As measured, Fe (α, bcc, 298 K) is found to have an elastic constant C44 of 116 GPa.

As measured, Se (hexagonal, 300 K) is found to have an elastic constant C44 of 15 GPa.

CaF2 (adiabatic, 298 K) was studied experimentally, and its elastic constant C44 equals 34 GPa.

Al (298 K) was studied experimentally, and its elastic constant C44 equals 29 GPa.

MgAl2O4 (Fd-3m, spinel, 298 K) was studied experimentally, and its elastic constant C44 equals 158 GPa.

Mo (293 K) was studied experimentally, and its elastic constant C44 equals 110 GPa.

Cu (cubic, 298 K) was studied experimentally, and its elastic constant C44 equals 76 GPa.

As measured, RbCl (259 K) is found to have an elastic constant C44 of 4.7 GPa.